## WC (hexagonal, 293 K)
Measured results
thermal conductivity: 117 W/(m K)

## Cd (273 K)
Measured results
thermal conductivity: 102 W/(m K)

## Al2O3 (ceramic, 99% Al2O3 substrate ceramic, 573 K)
Measured results
thermal conductivity: 16 W/(m K)

## Pt0.798Ir0.202 (cold-worked, 300 K)
Measured results
thermal conductivity: 18 W/(m K)

## Pb (solid at melting point, 601 K)
Measured results
thermal conductivity: 30 W/(m K)

## Ni (99% purity, 673 K)
Measured results
thermal conductivity: 54 W/(m K)

## Ti0.31667Zr0.31667Hf0.31667V0.025Ta0.025CoSb (polycrystal, half-Heusler, lattice part, 923 K)
Measured results
thermal conductivity: 3.6 W/(m K)

## Au (1000 K)
Measured results
thermal conductivity: 271 W/(m K)

## Ta (superconducting state, typical, depends on purity, 0.4 K)
Measured results
thermal conductivity: 0.9 W/(m K)

## Sr8Al9Ga7Si30 (7e+20 carriers per cm³, type VIII clathrate, lattice part, 298 K)
Measured results
thermal conductivity: 2 W/(m K)

## S (Fddd, orthorhombic, 293 K)
Measured results
thermal conductivity: 0.26 W/(m K)

## W (293 K)
Measured results
thermal conductivity: 163 W/(m K)

## Zr0.82Y0.18O1.91 (873 K)
Measured results
thermal conductivity: 2 W/(m K)

## Fe3C (cementite)
Measured results
thermal conductivity: 10 W/(m K)

## Pd (very pure, 273 K)
Measured results
thermal conductivity: 67 W/(m K)

## Cu (residual resistivity ratio 100, 240 K)
Measured results
thermal conductivity: 402 W/(m K)

## Cu (polycrystal, commercial tough-pitch copper, 99.90% Cu minimum)
Measured results
thermal conductivity: 391 W/(m K)

## ZrO2 (ceramic, rough guide value, 673 K)
Measured results
thermal conductivity: 2 W/(m K)

## Pb (pure, 103 K)
Measured results
thermal conductivity: 39 W/(m K)

## Ni0.752Al0.248 (polycrystal, nominal composition, 300 K)
Measured results
thermal conductivity: 28 W/(m K)

## CaO (at theoretical density, 873 K)
Measured results
thermal conductivity: 8.3 W/(m K)

## ZnO (film, undoped polycrystalline film, magnetron sputtered)
Measured results
thermal conductivity: 60 W/(m K)

## SiC (polycrystal, CVD material)
Measured results
thermal conductivity: 146 W/(m K)

## AlN (hexagonal, 1000 K)
Measured results
thermal conductivity: 42 W/(m K)

## Al2O3 (ceramic, 99.5% pure, density 3.90 g/cm3, 373 K)
Measured results
thermal conductivity: 27 W/(m K)

## Zr (298 K)
Measured results
thermal conductivity: 23 W/(m K)

## Ta2Be17 (polycrystal, 1589 K)
Measured results
thermal conductivity: 33 W/(m K)

## Si0.8Ge0.2 (P-doped, Si80Ge20P2, 298 K)
Measured results
thermal conductivity: 4.6 W/(m K)

## SrO (400 K)
Measured results
thermal conductivity: 7.5 W/(m K)

## SiC (ceramic, alpha, sintered, 298 K)
Measured results
thermal conductivity: 90 W/(m K)

## Cu0.787Ni0.213 (composition converted from wt%, 293 K)
Measured results
thermal conductivity: 35 W/(m K)

## Bi2Te2.5Se0.5 (p-type, conductivity 2.0e4 S/m)
Measured results
thermal conductivity: 1.2 W/(m K)